Experiments find that KRbO6 (RbO3 type, disordered K/Rb) has a unit cell of a = 6.37 Å, b = 5.93 Å, c = 8.68 Å. Experiments find that GdFe1.4Al0.6 (P63/mmc, MgZn2 type (C14)) has a unit cell of a = 5.35 Å, c = 8.65 Å. Experiments find that SmRu3B2 (P6/mmm, hexagonal CeCo3B2 type) has a unit cell of c = 3.01 Å. Experiment gives La1.85Sr0.15Cu0.985Ni0.015O4 (powder) a unit cell of a = 3.78 Å, c = 13.24 Å. Experiments find that RbGaBP2O8(OH) (monoclinic) has a unit cell of a = 9.32 Å, b = 8.37 Å, c = 9.54 Å. Experiment gives Fe3(PO4)2(OH)2(H2O)6 (ferrostrunzite) a unit cell of a = 10.23 Å, b = 9.77 Å, c = 7.37 Å. Experiment gives Ti2.67S4 (P63mc, 4H) a unit cell of c = 11.43 Å. Experiment gives Co3Sn2S2 (rhombohedral) a unit cell of a = 5.37 Å. Experiments find that UHg4 (body-centered cubic pseudo-cell, true cell complex) has a unit cell of a = 3.62 Å. Experiments find that VTe2 (hexagonal cell of distorted octahedral structure) has a unit cell of a = 3.6 Å, c = 6.45 Å. Experiments find that LiAlSi2O6(H2O) (bikitaite) has a unit cell of c = 7.6 Å. Experiment gives Ag3Pb2Sb3S8 (diaphorite, orthorhombic) a unit cell of b = 31.99 Å. Experiments find that K9Na(Fe(CN)5NO)5(H2O)4.8 has a unit cell of a = 30 Å, b = 16.05 Å, c = 11.27 Å. Experiments find that Ca6(Si2O7)(SiO4)(OH)2 (cement phase Y, triclinic) has a unit cell of a = 6.85 Å, b = 6.95 Å, c = 12.9 Å. Experiment gives KNa2C60 (simple cubic) a unit cell of a = 14.03 Å. Experiments find that Ti2AlC0.5N0.5 (polycrystal, hexagonal) has a unit cell of a = 3.02 Å. Experiments find that CrSi2 (P6222, hexagonal CrSi2 type) has a unit cell of c = 6.34 Å. Experiment gives Mg12GdZn (γ 14H, precipitate in Mg alloy) a unit cell of a = 11.1 Å, c = 36.5 Å. Experiment gives Al5.03Ge0.97Pb0.15Nd0.06O9.71 (mullite) a unit cell of a = 7.66 Å, b = 7.79 Å, c = 2.92 Å. Experiments find that NH4Cl0.266Br0.734 (powder, solid) has a unit cell of a = 4.02 Å. Experiments find that Br (I2 type, solid below -7.25 C) has a unit cell of a = 6.68 Å, b = 4.49 Å, c = 8.74 Å. Experiment gives CeC2 a unit cell of a = 3.88 Å, c = 6.49 Å. Experiments find that C11.1CdCl2 (stage 1 graphite intercalation compound, c-axis identity period (layer repeat)) has a unit cell of c = 9.51 Å. Experiments find that Bi1.6Pb0.4Sr2Ca2Cu3O10 (2223, orthorhombic subcell of modulated structure, 298 K) has a unit cell of a = 5.4 Å, b = 5.44 Å. Experiment gives LaCo0.75Mo0.25O3 (orthorhombic) a unit cell of a = 5.55 Å, b = 5.59 Å, c = 7.96 Å. Experiments find that PbNb2S5 (orthorhombic) has a unit cell of b = 5.78 Å. Experiments find that HSb3O8 (monoclinic) has a unit cell of a = 9.46 Å, b = 8.69 Å, c = 9.91 Å. Experiments find that Ni10P3Sn (T1, Ni10P3Sn type, annealed at 850 C, multiphase sample) has a unit cell of a = 7.68 Å. Experiments find that K2Pd(CN)4(H2O) (monoclinic) has a unit cell of a = 18.55 Å, b = 16.18 Å, c = 15.78 Å. Experiments find that CrIBr2 has a unit cell of a = 6.52 Å, c = 19.14 Å. Experiments find that Sr(Mg0.33Sb0.67)O3 (Fm-3m, (NH4)3FeF6 structure, ordered perovskite) has a unit cell of a = 7.96 Å. Experiments find that Bi2Sr2Ca3Cu4O12 (film, MBE film grown at 780-800 C, cation ratio slightly off ideal, oxygen content not determined) has a unit cell of c = 43.3 Å.